Experimental results

composition & method & bond length [Å] \\
\hline
BeO (for Be-O) & experiment & 1.63 \\
S (Fddd, α, for S-S) & experiment & 2.05 \\
VO2 (distorted rutile, short distance in alternating V-V pairs, for V-V, 298 K) & experiment & 2.62 \\
Rb (Im-3m, bcc, for Rb-Rb, 77 K) & experiment & 4.858 \\
ZnO (P63mc, wurtzite, for Zn-O) & experiment & 1.96 \\
Eu2SiO4 (P21/c, monoclinic low-temperature form, β-Ca2SiO4 type, mean in SiO4 tetrahedron, for Si-O) & experiment & 1.64 \\
Pb (Fm-3m, A1 (cubic closest-packed), for Pb-Pb) & experiment & 3.492 \\
ZrNCl (for Zr-N) & experiment & 2.14 \\
YBa2Cu3O7 (123, orthorhombic, Cu-O chain bond, for Cu-O, along b) & experiment & 1.94 \\
KH2PO4 (high-temperature tetragonal, for O-H, 132 K) & experiment & 1.07 \\
H2O (ice VIII, average hydrogen-bond length, for O-O, 110 K) & experiment & 2.95 \\
NbSe3 (intermediate of three chain types, for Se-Se) & experiment & 2.48 \\
RhBr3 (for Rh-Br) & experiment & 2.44 \\
Pr (Fm-3m, fcc, for Pr-Pr) & experiment & 3.65 \\
VB2 (P6/mmm, AlB2 type, for V-B) & experiment & 2.3 \\
Nb (bcc, for Nb-Nb) & experiment & 2.85 \\
Ca (fcc, for Ca-Ca) & experiment & 3.946 \\
Mn3SnC (cubic, low temperature, shorter bonds, 0.67 of distribution, for Mn-Mn) & experiment & 2.773 \\
K2Mo8O16 (Mo(1)-Mo(2'), distorted clusters, for Mo-Mo) & experiment & 2.565 \\
DyCo2Si2 (I4/mmm, ThCr2Si2 type, for Co-Si) & experiment & 2.269 \\
Ni4B3 (C2/c, monoclinic, for Ni-Ni) & experiment & 2.52 \\
Ca2Si5N8 (Cc, shortest Ca(2)-N bond, Ca(2)-N(7), for Ca-N) & experiment & 2.397 \\
Al2SiO5 (sillimanite, mean of six, M1 site, for Al-O) & experiment & 1.912 \\
Li3GaN2 (Ia-3, fluorite-derived, mean over 4 neighbours, for Li-N) & experiment & 2.15 \\
LiN2H3BH3 (P21/c, α, for B-N, 298 K) & experiment & 1.539 \\
Gd0.18Co0.82 (amorphous, film, very thick film, for Co-Co) & experiment & 2.5 \\
Fe7W6 (R-3m, μ, shortest Fe-Fe distance, for Fe-Fe) & experiment & 2.38 \\
SiP2O7 (AI, mean of six Si-O in SiO6 octahedron, fourth Si site of symmetry 1, for Si-O) & experiment & 1.758 \\
LaMnO3 (orthorhombic perovskite, middle of three Mn-O distances, Jahn-Teller distorted, for Mn-O) & experiment & 1.96 \\
Na1.67Mg0.67Al10.33O17 (β″-alumina, Al(4)-O(5), tetrahedral site, for Al-O) & experiment & 1.681 \\
CsBi0.6La0.4Nb2O7 (Pmc21, powder, shortest of the Cs-O distances, for Cs-O, 298 K) & experiment & 3.063 \\
Li(N2H5)SO4 (for N-H) & experiment & 1.02 \\